Values from experiment

- Ca2Mg0.6Al0.8Si1.6O7 (at 589 nm, melilite, in the basal plane): refractive index (measured) 1.6
- Nd0.1Gd0.9Al3(BO3)4 (at 656.3 nm, in the basal plane): refractive index (measured) 1.8